| compound | unit cell, measured |
|---|---|
| WCoSi (P63/mmc, MgZn2 type) | a = 4.734 Å, c = 7.722 Å |
| Mg0.5Mn0.5Fe2O4 (quenched from 1400 C) | a = 8.455 Å |
| WN (P-6m2, WC type, N content probably somewhat below 50 at.%) | a = 2.893 Å, c = 2.826 Å |
| Pt3Ge2 (B31) | a = 7.544 Å, b = 3.423 Å, c = 12.236 Å |
| ZrSiO4 (I41/amd, zircon, regression of lattice parameter data, value at 0 C, 273 K) | a = 6.606 Å, c = 5.982 Å |
| Ba8Ag2.3Ge41.9 (clathrate type I, 298 K) | a = 10.748 Å |
| EuB5.8C0.2 (Pm-3m, powder, CaB6 type) | a = 4.16 Å |
| Hg(N3)2 (α) | a = 10.632 Å, b = 6.264 Å, c = 6.323 Å |
| NaTlO2 (R-3m, CsCl2I type) | a = 3.351 Å, c = 16.52 Å |
| BaNH (rock-salt type (radical centres)) | a = 5.84 Å |
| PrB8O11(OH)5 | a = 9.846 Å, b = 14.162 Å, c = 7.927 Å |
| Pb0.941Cd0.059 (Fm-3m, A1 (fcc), solubility limit) | a = 4.915 Å |
| CoSb (P63/mmc, NiAs type) | a = 3.87 Å, c = 5.19 Å |
| SrSO4 (celestite) | a = 6.87 Å, b = 8.371 Å, c = 5.355 Å |
| Ba3N4 (hexagonal) | a = 5.22 Å, c = 5.5 Å |
| Cs2O (R-3m, anti-CdCl2 type) | c = 18.819 Å |